| composition | density [g/cm³], measured |
|---|---|
| InCl (α (red, orthorhombic)) | 4.07 |
| FeS (P63/mmc, troilite, 301 K) | 4.83 |
| Pb4FeSb6S14 (P21/c, jamesonite, directly measured) | 5.63 |
| NiAl (Pm-3m, B2 (CsCl type), stoichiometric) | 5.9 |
| Co (P63/mmc, α, hcp) | 8.766 |
| NiCo2O4 (Fd-3m, powder, spinel, theoretical (X-ray) density) | 5.99 |
| Cs2S | 4.15 |
| Pt (Fm-3m, specific gravity of mineral) | 21.5 |
| YVO4 (Nd-doped) | 4.24 |
| NdS2 | 5.32 |
| La (P63/mmc, hcp, 298 K) | 6.19 |
| LaDyPbSi2S8 (trigonal, calculated from X-ray cell) | 4.459 |
| Sr9.402Na0.209(PO4)6B0.996O2 (trigonal, X-ray density) | 4.006 |
| Mn3Al2Si3O12 (cubic) | 4.18 |
| Rh5Ge3 (calculated from X-ray cell) | 11 |
| (NH4)2PtBr6 (cubic, 297 K) | 4.26 |
| Cr2O3 (R-3c, corundum) | 5.25 |
| TiAl (P4/mmm, L1_0) | 3.91 |
| NaAl(CO3)(OH)2 (dawsonite) | 2.44 |
| Hg3Te2UCl6 (monoclinic, 153 K) | 5.929 |
| Cs2Sn2Se6 (triclinic) | 4.762 |
| Pt0.798Ir0.202 (Pt-20 wt% Ir) | 21.6 |
| CuTbPbSe3 (orthorhombic, calculated from X-ray cell) | 7.651 |
| SrAl3(PO4)(SO4)(OH)6 (R-3m, svanbergite, measured specific gravity) | 3.22 |